Values from experiment

Experiments find that MnS (cubic, 298 K) has a standard entropy of 80.3 J/(mol K).

Experiments find that KMnO4 (298 K) has a standard entropy of 171.5 J/(mol K).